Laboratory data

Measurements on Mn1.4Mg0.6SiS4 (olivine type) yield a unit cell of a = 12.676 Å, b = 7.43 Å, c = 5.927 Å. By experiment, one obtains for Ti0.9V0.1C0.4 (fcc) a unit cell of a = 4.281 Å. Measurements on Fe5(H2O)4(PO4H)2(PO4)2 (hureaulite) yield a unit cell of a = 17.487 Å, b = 9.017 Å, c = 9.338 Å. Measurements on BaGa0.4Fe11.6O19 (ceramic, M-type hexaferrite, sintered with 3 wt% Bi2O3 aid, 298 K) yield a unit cell of a = 5.889 Å, c = 23.208 Å.